Al17Fe3Zr10 (cubic) by measurement -> unit cell a = 7.46 Å
Mn13SbSi2O24 (P6/mmm, långbanite) by measurement -> unit cell a = 11.56 Å, c = 11.11 Å
LaBa2Cu3O7 by measurement -> unit cell a = 3.93 Å
Pb (Fm-3m, ccp) by measurement -> unit cell a = 4.941 Å
Ca(UO2)(CO3)2(H2O)5 (meyrowitzite) by measurement -> unit cell a = 12.376 Å, b = 16.087 Å, c = 20.134 Å
HfBe5 (P6/mmm, CaZn5 type) by measurement -> unit cell a = 4.534 Å, c = 3.471 Å
CuSb (P63/mmc, NiAs type, 298 K) by measurement -> unit cell a = 3.874 Å, c = 5.193 Å
NaNO2 (orthorhombic) by measurement -> unit cell a = 3.569 Å, b = 5.563 Å, c = 5.384 Å
Ca3Ga2N4 (α, monoclinic) by measurement -> unit cell a = 10.69 Å, b = 8.366 Å, c = 5.57 Å
AsS (realgar) by measurement -> unit cell a = 9.27 Å, b = 13.5 Å, c = 6.56 Å
Cu2ZnSnS4 (kesterite) by measurement -> unit cell a = 5.424 Å, c = 10.861 Å
FeSe (tP4) by measurement -> unit cell a = 3.78 Å
Mn2Gd8(SiO4)6O2 (P63/m, apatite) by measurement -> unit cell a = 9.34 Å, c = 6.79 Å
NaNbO3 (orthorhombic perovskite, pseudo-monoclinic perovskite subcell, a = b, not the orthorhombic cell, 293 K) by measurement -> unit cell a = 3.914 Å
RbCrI3 (powder, γ, 1.2 K) by measurement -> unit cell a = 13.586 Å, b = 7.923 Å, c = 14.094 Å
CaO2 (I4/mmm, C11) by measurement -> unit cell a = 3.54 Å, c = 5.91 Å
LiAlSiO4 (polycrystal, β-quartz solid solution) by measurement -> unit cell a = 5.21 Å, c = 11.13 Å
UO2(NO3)2(H2O)6 by measurement -> unit cell b = 8.02 Å
Na3HSiO4(H2O) (296 K) by measurement -> unit cell a = 7.898 Å, b = 5.96 Å, c = 11.142 Å
Pu6Fe (I4/mcm, U6Mn type) by measurement -> unit cell a = 10.41 Å
La2CuO4 (orthorhombic) by measurement -> unit cell a = 5.336 Å, b = 5.421 Å, c = 13.16 Å
AgGaGe2Se6 (orthorhombic γ-phase) by measurement -> unit cell b = 23.905 Å
Cr3C2 (tongbaite) by measurement -> unit cell a = 5.57 Å, b = 11.47 Å, c = 2.816 Å
NH4NO3 (III) by measurement -> unit cell b = 5.821 Å